Kr (solid, sublimation enthalpy) | measured | cohesive energy 10.62 kJ/mol
Cr (standard sublimation enthalpy, 298 K) | measured | cohesive energy 397.5 kJ/mol
Ni (extrapolated to the melting point) | measured | cohesive energy 400 kJ/mol
Cr (enthalpy of atomization at 25 °C, 298 K) | measured | cohesive energy 397 kJ/mol